{"formula": "LiB3O5 (long-wavelength electronic limit n_inf, extrapolated, greatest principal value)", "source": "experimental", "refractive index": 1.6}
{"formula": "Na2SiO3(H2O)9 (at 589 nm, orthorhombic, middle principal value)", "source": "experimental", "refractive index": 1.5}
{"formula": "Ag2S2O6(H2O)2 (at 589 nm, least principal value)", "source": "experimental", "refractive index": 1.6}
{"formula": "ZnSO4(H2O)7 (at 486 nm, orthorhombic, middle principal value)", "source": "experimental", "refractive index": 1.5}